Measured properties

formula & method & melting point [°C] \\
\hline
SrB6 (Pm-3m, CaB6 type) & experiment & 2235 \\
KAlSi3O8 (microcline) & experiment & 1200 \\